## BeAl2O4 (chrysoberyl, Cr-doped (alexandrite), 298 K)
Measured results
density: 3.7 g/cm³

## TiP (crystal or theoretical maximum density)
Measured results
density: 4.1 g/cm³

## Sr2NdSbO6 (tetragonal)
Measured results
density: 6.1 g/cm³

## NiTe2 (P-3m1, melonite, calculated from X-ray cell)
Measured results
density: 7.7 g/cm³

## MnCO3 (R-3c, rhodochrosite, 299 K)
Measured results
density: 3.7 g/cm³

## NaAlSi2O6 (jadeite, approximate mean value, natural mineral)
Measured results
density: 3.3 g/cm³

## Ag2S (P21/c, acanthite, calculated from X-ray cell)
Measured results
density: 7.2 g/cm³

## LiF (cubic, 298 K)
Measured results
density: 2.6 g/cm³

## W5Si3 (P63/mcm, hexagonal, stabilized by carbon)
Measured results
density: 15 g/cm³

## TeO2 (given as specific gravity)
Measured results
density: 5.9 g/cm³

## Tm
Measured results
density: 9.4 g/cm³

## Mg3Si4O10(OH)2 (talc, approximate, 298 K)
Measured results
density: 2.7 g/cm³